{"formula": "U (polycrystal, α, hot rolled, 298 K)", "source": "measured", "Poisson's ratio": 0.2}
{"formula": "TlCl (Pm-3m, CsCl type, Hill average from single-crystal constants, 298 K)", "source": "measured", "Poisson's ratio": 0.324}
{"formula": "SiO2 (alpha quartz)", "source": "measured", "Poisson's ratio": 0.084}
{"formula": "NaCl (Fm-3m)", "source": "measured", "Poisson's ratio": 0.26}
{"formula": "UO2 (ceramic, sintered, corrected for porosity)", "source": "measured", "Poisson's ratio": 0.32}
{"formula": "UN (Fm-3m, polycrystal, NaCl type, adiabatic, porosity fit at zero porosity, 298 K)", "source": "measured", "Poisson's ratio": 0.2808}
{"formula": "Al (-S12/S11, from single-crystal elastic constants, along [100], 298 K)", "source": "measured", "Poisson's ratio": 0.38}
{"formula": "Ni (annealed bulk; value depends on magnetisation state, 300 K)", "source": "measured", "Poisson's ratio": 0.299}
{"formula": "Nb (bcc)", "source": "measured", "Poisson's ratio": 0.39}
{"formula": "CaWO4", "source": "measured", "Poisson's ratio": 0.29}
{"formula": "Ni (annealed)", "source": "measured", "Poisson's ratio": 0.3}
{"formula": "Cu (approximate)", "source": "measured", "Poisson's ratio": 0.34}
{"formula": "Cu50Zr50 (amorphous)", "source": "measured", "Poisson's ratio": 0.39}
{"formula": "W ((100) face, in-plane ratio, from elastic compliances, along [100])", "source": "measured", "Poisson's ratio": 0.287}
{"formula": "C (Fd-3m, (111) face, diamond, stress in (111) plane, in-plane orthogonal strain, 298 K)", "source": "measured", "Poisson's ratio": 0.0791}
{"formula": "Mo (bcc, 293 K)", "source": "measured", "Poisson's ratio": 0.321}
{"formula": "SiC (ceramic, ceramic grade SiC-3)", "source": "measured", "Poisson's ratio": 0.14}
{"formula": "Gd3Ga5O12 (garnet, Hill average of single-crystal stiffnesses, 298 K)", "source": "measured", "Poisson's ratio": 0.281}
{"formula": "Ti (average engineering value)", "source": "measured", "Poisson's ratio": 0.34}
{"formula": "Sn (bc tetragonal)", "source": "measured", "Poisson's ratio": 0.33}
{"formula": "Al2O3 (polycrystal, hexagonal, high-purity, porosity below 5%, 298 K)", "source": "measured", "Poisson's ratio": 0.26}
{"formula": "PbTe (Fm-3m, rock salt, from stiffness constants, along [100])", "source": "measured", "Poisson's ratio": 0.07}
{"formula": "Co0.95Pd0.05Te0.05Sb3 (polycrystal, doped with 0.1 at% Ce)", "source": "measured", "Poisson's ratio": 0.231}
{"formula": "Ti", "source": "measured", "Poisson's ratio": 0.342}